- Pu (α (monoclinic)): unit cell (experimental) a = 6.184 Å, b = 4.824 Å, c = 10.973 Å
- Fe3N (P6322, siderazot): unit cell (experimental) a = 4.698 Å, c = 4.379 Å
- CaGeO3 (wollastonite type, triclinic): unit cell (experimental) a = 8.12 Å, b = 7.57 Å, c = 7.32 Å
- Na6K2(Al6Si6O24)(SO4)(H2O)2 (pitiglianoite, hexagonal subcell, 298 K): unit cell (experimental) a = 12.827 Å, c = 5.269 Å
- FeMg2O2(BO3) (ludwigite): unit cell (experimental) c = 3.05 Å
- Ba8Zn7.7Ge38.3 (Pm-3n, type-I clathrate, 298 K): unit cell (experimental) a = 10.765 Å
- Al9FeNi (monoclinic): unit cell (experimental) a = 8.598 Å, b = 6.271 Å, c = 6.207 Å
- Zn5(OH)8Cl2: unit cell (experimental) a = 12.59 Å, c = 15.87 Å
- Tc3Si (I-43m, Fe3Zn10 type): unit cell (experimental) a = 9.014 Å
- K3Fe2F7 (I4/mmm, Sr3Ti2O7 type): unit cell (experimental) a = 4.13 Å, c = 21.15 Å
- CaSO4(H2O)2 (gypsum): unit cell (experimental) a = 5.68 Å, b = 15.18 Å, c = 6.51 Å
- Ag0.53Pd0.47 (film, evaporated film annealed at 673 K, composition from X-ray fluorescence): unit cell (experimental) a = 3.976 Å